Values from experiment

## ZnO (approximate value)
Lab-measured results
band gap: 3.37 eV

## Ba2In2Si3O10S (orthorhombic)
Lab-measured results
band gap: 4.64 eV

## InSe (ε and β, direct, approximate, at low temperature)
Lab-measured results
band gap: 1.35 eV

## CdGe0.13Sn0.87P2 (direct, 300 K)
Lab-measured results
band gap: 1.23 eV

## CsHgYSe3 ((001) face, orthorhombic, measured on (001) crystal face)
Lab-measured results
band gap: 2.54 eV

## AlSb (indirect, 300 K)
Lab-measured results
band gap: 1.62 eV

## AlN (hexagonal (C6v), direct)
Lab-measured results
band gap: 6.3 eV

## SiC (R3m, 15R, exciton energy gap, exciton binding energy not added, 4.2 K)
Lab-measured results
band gap: 2.99 eV